| compound | electronic permittivity, measured |
|---|---|
| Ga0.5In0.5Sb (polycrystal, 300 K) | 14.9 |
| RbCl (square of refractive index) | 2.19 |
| Na0.02Ca0.98Al1.98Si2.02O8 (plagioclase, above 10^12 Hz) | 2.51 |
| KCl (Fm-3m, sylvite, at optical frequencies, natural mineral) | 2.2 |
| GeSe (orthorhombic, along a) | 18.7 |
| CaO (square of refractive index) | 3.4 |
| PbSe (Fm-3m, NaCl type, 300 K) | 22.9 |
| RbCl (Fm-3m, rock-salt, 300 K) | 2.18 |
| LiTaO3 (along c, 300 K) | 4.53 |
| Si | 12 |
| SiC (3C, 298 K) | 6.38 |
| EuTe (Fm-3m) | 5.92 |